According to lab measurements, ThCl4 (298 K) has a formation enthalpy of -1187.1 kJ/mol. In the laboratory, SmF2 shows a formation enthalpy of -1160 kJ/mol. According to lab measurements, Mn(OH)2 (amorphous, 298 K) has a formation enthalpy of -695 kJ/mol. According to lab measurements, MoO3 (orthorhombic, 298.15 K) has a formation enthalpy of -745.17 kJ/mol. According to lab measurements, Mn2O3 (298 K) has a formation enthalpy of -959.8 kJ/mol. According to lab measurements, CrN (Fm-3m, rock-salt, 298 K) has a formation enthalpy of -121 kJ/mol. In the laboratory, YbF3 (orthorhombic) shows a formation enthalpy of -1657 kJ/mol. According to lab measurements, PdS (tetragonal) has a formation enthalpy of -77 kJ/mol. In the laboratory, Pb5Bi6Se14 (298 K) shows a formation enthalpy of -1028 kJ/mol. According to lab measurements, AlNi (β) has a formation enthalpy of -118.5 kJ/mol. According to lab measurements, Mg2SiO4 (Pnma, olivine, 298.15 K) has a formation enthalpy of -2175.7 kJ/mol. According to lab measurements, BN (α, hexagonal) has a formation enthalpy of -254 kJ/mol. In the laboratory, WO2 (298 K) shows a formation enthalpy of -570 kJ/mol. According to lab measurements, SrHPO4 (298 K) has a formation enthalpy of -1805 kJ/mol. According to lab measurements, Mg3N2 (Ia-3, 298 K) has a formation enthalpy of -460.66 kJ/mol. According to lab measurements, K2CrO4 (orthorhombic) has a formation enthalpy of -1398 kJ/mol.